- B (approximate value, ordinary temperature, 298 K): heat capacity (lab-measured) 2.8 cal/(mol K)
- Mo (298 K): heat capacity (lab-measured) 6 cal/(mol K)